Reported measurements

[measured] Ge2Sb2Te5 (fcc (metastable cubic), for Ge-Te): bond length = 2.83 Å
[measured] InGaZnO4 (shortest distance, mixed Ga/Zn site, from single-crystal structure data, for (Ga,Zn)-O): bond length = 1.93 Å
[measured] CdSe (P63mc, wurtzite, to the three neighbours in the same layer, for Cd-Se): bond length = 2.64 Å
[measured] CoAs3 (Im-3, skutterudite, longer side of pnicogen rectangle, for As-As): bond length = 2.56 Å
[measured] Yb (Fm-3m, fcc, for Yb-Yb, 298 K): bond length = 3.874 Å
[measured] SrCO3 (strontianite, mean over CO3 group, for C-O): bond length = 1.285 Å
[measured] Sn (gray tin, for Sn-Sn): bond length = 2.81 Å
[measured] Hf (α, close-packed hexagonal, for Hf-Hf): bond length = 3.131 Å
[measured] Ag2O (Cu2O type, for Ag-O): bond length = 2.05 Å
[measured] Cs2(Ni(H2O)6)3(HPO3)4 (C2/m, mean over the coordination polyhedron, for Cs-O): bond length = 3.434 Å
[measured] NiF2 (P42/mnm, rutile, for Ni-F): bond length = 1.982 Å
[measured] TiO2 (Pbca, brookite, mean distance, for Ti-O): bond length = 1.96 Å